Values from experiment

Researchers measured Fe (Im-3m, bcc, for C) and found that its diffusion prefactor D0 is 0.011 cm²/s.
Researchers measured Cr0.143Ni0.857 (polycrystal, for Fe, 1286 to 1536 K) and found that its diffusion prefactor D0 is 4.63 cm²/s.